[measured] Zn (cast, anisotropic, varies between samples, 298 to 373 K): linear thermal expansion coefficient = 39.5 10⁻⁶/K
[measured] Mg2Al4Si5O18 (ceramic, cordierite, beryl type): linear thermal expansion coefficient = 1.2 10⁻⁶/K
[measured] La2NiO4 (oxygen-excess La2NiO4+delta, same value in orthorhombic Fmmm and tetragonal I4/mmm phases): linear thermal expansion coefficient = 13 10⁻⁶/K
[measured] ZrSiO4 (along c, 298 to 773 K): linear thermal expansion coefficient = 6 10⁻⁶/K
[measured] Pt0.779Rh0.221 (13 wt% Rh, 293 to 873 K): linear thermal expansion coefficient = 9 10⁻⁶/K
[measured] CuAlO2 (R-3m, delafossite, along c): linear thermal expansion coefficient = 4.1 10⁻⁶/K
[measured] GaN (along a, 100 K): linear thermal expansion coefficient = 1.2 10⁻⁶/K
[measured] MgO (cubic, 811 to 1255 K): linear thermal expansion coefficient = 15.7 10⁻⁶/K
[measured] Cu2V2O7 (α, orthorhombic, 610 to 720 K): linear thermal expansion coefficient = 0.43 10⁻⁶/K
[measured] NbC (293 to 3173 K): linear thermal expansion coefficient = 8.02 10⁻⁶/K
[measured] Gd (along a, 500 K): linear thermal expansion coefficient = 6 10⁻⁶/K
[measured] Ti (polycrystal, commercially pure): linear thermal expansion coefficient = 9.72 10⁻⁶/K